Measured properties

composition, source, melting point [°C]
Pt0.848Ir0.152 (15 wt% Ir), experimental, 1820
AgF, experimental, 435
FeO, experimental, 1419
"Ra (Im-3m, bcc)", experimental, 700
Li2Ca (incongruent), experimental, 225
TaC (cubic), experimental, 3900
NaMnO4(H2O)3 (congruent melting of hydrate), experimental, 36
Y5Si3C2 (nominal composition), experimental, 1539
H2SO4(H2O)4 (congruent), experimental, -24.5
SrCO3 (hexagonal high-temperature phase), experimental, 1497
W, experimental, 3414
NiB, experimental, 1080
KAlSi3O8 (orthoclase), experimental, 1150
"MgSiO3 (clinoenstatite, incongruent, begins to dissociate at 1557 C)", experimental, 1577
In2Bi, experimental, 89
"Pb4SeBr6 (orthorhombic, incongruent)", experimental, 383
"MgAl2O4 (Fd-3m, spinel, approximate)", experimental, 2125
Ga4Sm9 (incongruent), experimental, 873
"Fe2Ta (P63/mmc, C14 Laves, MgZn2 type, congruent, approximate)", experimental, 1775
NH4GaCl4, experimental, 308
WC (approximate), experimental, 2830
"GaP (under phosphorus dissociation pressure, 32 atm)", experimental, 1465
Ca3Ce4F18, experimental, 1325
POF3, experimental, -39